{"formula": "KNO3 (II, N-O(2), uncorrected for thermal motion, for N-O, 373 K)", "source": "experimental", "bond length [Å]": 1.229}
{"formula": "Re (metal, for Re-Re)", "source": "experimental", "bond length [Å]": 2.75}
{"formula": "SiO2 (silicalite, orthorhombic, average over inequivalent bonds, for Si-O)", "source": "experimental", "bond length [Å]": 1.59}
{"formula": "Cd2Ta2O7 (Fd-3m, pyrochlore, shortest Cd-O, two of eight, for Cd-O)", "source": "experimental", "bond length [Å]": 2.25}